{"formula": "C (graphite, from specific heat at T near half the Debye temperature, calorimetric)", "source": "lab-measured", "Debye temperature [K]": 760}